Measured properties

Researchers measured Ce3Co11B4 (P6/mmm) and found that its magnetic order is ferrimagnetic. When TlBaLaCuO5 (P4/mmm) is measured, the magnetic order is antiferromagnetic. Researchers measured Mn5Ge3 (hexagonal) and found that its magnetic order is ferromagnetic. When Gd (0 K) is measured, the magnetic order is ferromagnetic.